As measured, W (bulk) is found to have a resistivity of 5.49 μΩ cm.
As measured, Fe0.879Si0.121 (polycrystal, 6.5 wt% Si, rapidly quenched ribbon, annealed at 1100 C) is found to have a resistivity of 90 μΩ cm.
As measured, Pb2Os2O7 (Fd-3m, pyrochlore, nominal, oxygen content 7-x, 300 K) is found to have a resistivity of 400 μΩ cm.
Rh (291 K) was studied experimentally, and its resistivity equals 5 μΩ cm.
As measured, Ta (273 K) is found to have a resistivity of 11.7 μΩ cm.
Cu0.8785Au0.1215 (293 K) was studied experimentally, and its resistivity equals 7.25 μΩ cm.
Sn (wrought metal, 293 K) was studied experimentally, and its resistivity equals 11 μΩ cm.
NbSi2 (P6222, CrSi2 type, along c, 298 K) was studied experimentally, and its resistivity equals 22 μΩ cm.